MgO (298 to 1273 K) by measurement -> linear thermal expansion coefficient 15.6 10⁻⁶/K
Y2O3 (Ia-3, C-type rare earth, approximate, common value for several rare-earth oxides, 933 to 1803 K) by measurement -> linear thermal expansion coefficient 9.4 10⁻⁶/K
U (along a, 298 to 573 K) by measurement -> linear thermal expansion coefficient 23 10⁻⁶/K
Os (along c, 800 K) by measurement -> linear thermal expansion coefficient 8.18 10⁻⁶/K
Li (298 K) by measurement -> linear thermal expansion coefficient 45.1 10⁻⁶/K
CsZr2(PO4)3 (mean linear, anisotropic compound, 73 to 1273 K) by measurement -> linear thermal expansion coefficient 0 10⁻⁶/K
SiO2 (amorphous, fused silica, approximate mean, ordinary or slightly elevated temperatures) by measurement -> linear thermal expansion coefficient 0.5 10⁻⁶/K
ZnF2 (P42/mnm, rutile, in the basal plane, 298 K) by measurement -> linear thermal expansion coefficient 8.7 10⁻⁶/K